Values from experiment

| formula | monoclinic angle β [°], experimental |
|---|---|
| VF4 | 59.7 |